Laboratory data

Zr (Im-3m, β (bcc), for N) | lab-measured | diffusion prefactor D0 0.015 cm²/s
V (for V, 1323 to 1673 K) | lab-measured | diffusion prefactor D0 10.45 cm²/s
Au0.495Cd0.505 (Pm-3m, B2, for Au, 623 to 873 K) | lab-measured | diffusion prefactor D0 0.12 cm²/s
GaAs (high arsenic pressure, for S) | lab-measured | diffusion prefactor D0 0.0185 cm²/s
NaCl (best fit to diffusion data, for Cl) | lab-measured | diffusion prefactor D0 250 cm²/s
La1.85Sr0.15CuO4 (tetragonal, for O, along c, 873 to 1173 K) | lab-measured | diffusion prefactor D0 5.7e-09 cm²/s
Ti (polycrystal, β, low-activation-energy term of two-exponential fit, for Cr, 1243 to 1923 K) | lab-measured | diffusion prefactor D0 0.0074 cm²/s
Fe (α, for H) | lab-measured | diffusion prefactor D0 0.00078 cm²/s
W (bcc, high-temperature part of curved Arrhenius plot, for W, 1705 to 3409 K) | lab-measured | diffusion prefactor D0 46 cm²/s
Ni49.5Al50.5 (Pm-3m, B2, for In) | lab-measured | diffusion prefactor D0 4.6 cm²/s
Zr (polycrystal, β, for Zr, 1173 to 1513 K) | lab-measured | diffusion prefactor D0 4.2e-05 cm²/s
Sn (β, for Sn, in the basal plane) | lab-measured | diffusion prefactor D0 10.7 cm²/s
Fe0.9062Si0.0938 (chemical diffusion, for Si, 1173 to 1373 K) | lab-measured | diffusion prefactor D0 1.32 cm²/s
Au (for Au, 903 to 1283 K) | lab-measured | diffusion prefactor D0 0.09 cm²/s
Ti (α, for C) | lab-measured | diffusion prefactor D0 5.1 cm²/s
InSb (average D, high concentration, for Cd) | lab-measured | diffusion prefactor D0 0.00013 cm²/s
U0.1Zr0.9 (γ, chemical interdiffusion, for U-Zr, 1223 to 1348 K) | lab-measured | diffusion prefactor D0 0.0078 cm²/s
Er (polycrystal, for C, 953 to 1473 K) | lab-measured | diffusion prefactor D0 0.0114 cm²/s
SiO2 (amorphous, film, implanted, wet oxygen ambient, for Sb) | lab-measured | diffusion prefactor D0 1.2e-07 cm²/s
SiO2 (amorphous, silica glass, for H2O, 873 to 1473 K) | lab-measured | diffusion prefactor D0 1e-06 cm²/s
Si (intrinsic doping, inert ambient, for As, 1223 to 1423 K) | lab-measured | diffusion prefactor D0 35.3 cm²/s
Al (impurity diffusion, for Zr, 800 to 910 K) | lab-measured | diffusion prefactor D0 728 cm²/s
Ag0.67Cd0.33 (polycrystal, for Ag, 803 to 1043 K) | lab-measured | diffusion prefactor D0 0.11 cm²/s
Cu (Fm-3m, fcc, for Cu, 971 to 1334 K) | lab-measured | diffusion prefactor D0 0.78 cm²/s